Q: What hyperfine field has been measured for K2FeF5(H2O) (C2/c, value at 0 K, for Fe, 0 K)?
A: 520 kOe.

Q: What hyperfine field has been measured for Eu3Fe5O12 (garnet, tetrahedral site, for Fe, 303 K)?
A: 398 kOe.

Task: give the experimental result for Fe2.95Sn0.05O4 (powder, Sn4+ on B site, for Sn, 80 K).
Answer: hyperfine field 243 kOe

Q: What hyperfine field has been measured for Fe3B (crystalline compound, highest-field of three inequivalent Fe sites, for Fe)?
A: 300 kOe.

Q: What hyperfine field has been measured for Pr2Fe17N2.6 (9d site average, for Fe, 85 K)?
A: 374 kOe.

Task: give the experimental result for MnFe2O4 (spinel, B site, for Fe, 298 K).
Answer: hyperfine field 430 kOe

Task: give the experimental result for Eu3Fe5O12 (garnet, first analysis, two Eu sites not distinguished, for Eu).
Answer: hyperfine field 600 kOe

Q: What hyperfine field has been measured for Fe (mineral in coal, for Fe, 298 K)?
A: 330 kOe.

Task: give the experimental result for Fe3(PO4)2(H2O)8 (vivianite, Fe(1) site, for Fe, 5 K).
Answer: hyperfine field 268 kOe

Q: What hyperfine field has been measured for EuCu5 (extrapolated to 0 K, for Eu)?
A: 269 kOe.

Task: give the experimental result for Fe0.25Co0.75 (for Co).
Answer: hyperfine field 227 kOe

Task: give the experimental result for GdNi2Si2 (for Gd, 4.1 K).
Answer: hyperfine field 266 kOe

Task: give the experimental result for GdFe2 (amorphous, average over Fe sites, extrapolated to 0 K, for Fe).
Answer: hyperfine field 248 kOe

Q: What hyperfine field has been measured for MnSb (P63/mmc, NiAs type, Mn nuclei in domain walls, for Mn, 300 K)?
A: 216.47 kOe.

Q: What hyperfine field has been measured for Fe (near 0 K, for Fe)?
A: 339 kOe.

Q: What hyperfine field has been measured for Fe0.70Co0.30 (for Co)?
A: 312 kOe.

Q: What hyperfine field has been measured for Fe (α, ferrite in medium-carbon steel surface, for Fe, 298 K)?
A: 330 kOe.

Task: give the experimental result for Fe5C2 (χ, site with smallest field, for Fe, 298 K).
Answer: hyperfine field 111 kOe

Task: give the experimental result for HoFe2H2 (powder, Fe site with 2 H nearest neighbours, for Fe).
Answer: hyperfine field 174 kOe

Task: give the experimental result for GdCr2Si2 (for Gd, 4.1 K).
Answer: hyperfine field 244 kOe

Task: give the experimental result for Fe (Im-3m, bcc α, at 4.2 or 77 K, for Fe).
Answer: hyperfine field 341 kOe

Task: give the experimental result for Cr0.5Zn0.5Fe2O4 (Fd-3m, spinel, octahedral B site, for Fe, 298 K).
Answer: hyperfine field 160.39 kOe

Task: give the experimental result for Fe (natural iron, calibration standard, for Fe).
Answer: hyperfine field 333 kOe

Task: give the experimental result for Fe3O4 (magnetite, smaller-field sextet, natural magnetite in fault gouge, for Fe).
Answer: hyperfine field 455 kOe

Q: What hyperfine field has been measured for Fe (dilute implanted impurity with two or more vacancies, larger of two low-field components (129Cs source), for Xe)?
A: 600 kOe.

Task: give the experimental result for Zn0.2Fe2.8O4 (Fd-3m, polycrystal, spinel, A (tetrahedral) site, for Fe, 298 K).
Answer: hyperfine field 488 kOe

Task: give the experimental result for FeOOH (β, for Fe, 77 K).
Answer: hyperfine field 475 kOe

Q: What hyperfine field has been measured for Fe2B (I4/mcm, Al2Cu type, for Fe)?
A: 248 kOe.

Task: give the experimental result for BiFeO3 (powder, for Fe, 298 K).
Answer: hyperfine field 492 kOe

Q: What hyperfine field has been measured for Fe3O4 (film, magnetite, higher-field sextet, laser-treated steel surface A1, for Fe, 298 K)?
A: 490 kOe.

Task: give the experimental result for FeCl2 (for Fe).
Answer: hyperfine field 2.8 kOe

Q: What hyperfine field has been measured for GdFe3 (R-3m, PuNi3 type, h2 site, for Fe, 4.2 K)?
A: 236 kOe.